Laboratory data

[experimental] LiF: Knoop hardness = 115 kgf/mm²
[experimental] CdTe (298 K): Knoop hardness = 45 kgf/mm²
[experimental] ZnS (polycrystal, CVD, standard grade, 100 g load): Knoop hardness = 230 kgf/mm²
[experimental] BN (cubic, approximate): Knoop hardness = 5000 kgf/mm²
[experimental] HfC ((001) face, along [1-10], 298 K): Knoop hardness = 2500 kgf/mm²
[experimental] CaSO4(H2O)2 (selenite): Knoop hardness = 32 kgf/mm²
[experimental] MgO: Knoop hardness = 690 kgf/mm²
[experimental] Mo2C ((0001) face, 500 g load, average of orientations, 298 K): Knoop hardness = 1360 kgf/mm²
[experimental] Si3N4 (hexagonal): Knoop hardness = 3100 kgf/mm²
[experimental] NaCl: Knoop hardness = 15 kgf/mm²
[experimental] SiC (P63mc, (11-20) face, 6H, 100 g load, indenter parallel to c axis): Knoop hardness = 2391 kgf/mm²
[experimental] CdSe: Knoop hardness = 90 kgf/mm²
[experimental] NiTi (polycrystal, 25 g load, annealed, nominal composition, large elastic recovery): Knoop hardness = 176 kgf/mm²
[experimental] Fe3C (Pnma, cementite): Knoop hardness = 1025 kgf/mm²
[experimental] AlN: Knoop hardness = 1230 kgf/mm²
[experimental] AgGaS2: Knoop hardness = 320 kgf/mm²
[experimental] B12C3 (ceramic): Knoop hardness = 2850 kgf/mm²
[experimental] Nb (Im-3m, (110) face, bcc, along [1-10]): Knoop hardness = 59 kgf/mm²
[experimental] Au (wire-bonding ball): Knoop hardness = 35 kgf/mm²
[experimental] SiO2 (quartz, 100 g load, approximate): Knoop hardness = 800 kgf/mm²
[experimental] LiF (Fm-3m, (001) face, rocksalt, along [110]): Knoop hardness = 93 kgf/mm²
[experimental] BN (F-43m, cubic): Knoop hardness = 4500 kgf/mm²
[experimental] ZrN (120 g load): Knoop hardness = 930 kgf/mm²
[experimental] CaO (100 g load): Knoop hardness = 560 kgf/mm²
[experimental] CaSO4(H2O)2 (gypsum): Knoop hardness = 40 kgf/mm²
[experimental] CaSO4(H2O)2 (gypsum, 50 g load): Knoop hardness = 32 kgf/mm²
[experimental] TlCl (Pm-3m): Knoop hardness = 13 kgf/mm²
[experimental] Si3N4 (ceramic, hot-pressed): Knoop hardness = 1600 kgf/mm²
[experimental] PbF2 (298 K): Knoop hardness = 200 kgf/mm²
[experimental] LiYF4 (I41/a): Knoop hardness = 300 kgf/mm²
[experimental] Al2O3 (R-3c, α (sapphire)): Knoop hardness = 2300 kgf/mm²
[experimental] Au: Knoop hardness = 44 kgf/mm²